Laboratory data

composition	reflectance (experimental) [%]
Co9S8 (Fm-3m, at 540 nm, cobalt pentlandite, natural mineral, some Fe and Ni)	57